{"formula": "Ni2SiO4 (Fd-3m, spinel, isothermal)", "source": "measured", "bulk modulus [GPa]": 211}
{"formula": "LiF (isothermal)", "source": "measured", "bulk modulus [GPa]": 65.3}
{"formula": "Al4.5Si1.5O9.75 (Pbam, ceramic, mullite, 0.4% porosity)", "source": "measured", "bulk modulus [GPa]": 172.4}
{"formula": "Ni2SiO4 (Fd-3m, powder, γ, spinel, isothermal, assumed K' = 4.0)", "source": "measured", "bulk modulus [GPa]": 223}
{"formula": "FeSiO3 (ferrosilite (orthopyroxene))", "source": "measured", "bulk modulus [GPa]": 101}
{"formula": "BeO (P63mc, bromellite)", "source": "measured", "bulk modulus [GPa]": 210}
{"formula": "Mg2SiO4 (wadsleyite (beta), anhydrous, adiabatic)", "source": "measured", "bulk modulus [GPa]": 174}
{"formula": "Fe (Im-3m, bcc)", "source": "measured", "bulk modulus [GPa]": 172}
{"formula": "BaFe1.85Cr0.15As2 (I4/mmm, ThCr2Si2 type tetragonal, 298 K)", "source": "measured", "bulk modulus [GPa]": 48.5}
{"formula": "RbGa(SO4)2(H2O)12 (alum, from single-crystal elastic constants, 298 K)", "source": "measured", "bulk modulus [GPa]": 14.8}
{"formula": "K (isothermal)", "source": "measured", "bulk modulus [GPa]": 2.99}
{"formula": "Mg3.58Al0.84Si3.58O12 (garnet, isothermal, Birch-Murnaghan fit with K0' = 1.6, 298 K)", "source": "measured", "bulk modulus [GPa]": 165}
{"formula": "B13N2 (300 K)", "source": "measured", "bulk modulus [GPa]": 200}
{"formula": "Nb (polycrystal, 293 K)", "source": "measured", "bulk modulus [GPa]": 170}
{"formula": "NbO2", "source": "measured", "bulk modulus [GPa]": 235}
{"formula": "Sc (P63/mmc, α, hcp, 300 K)", "source": "measured", "bulk modulus [GPa]": 56.7}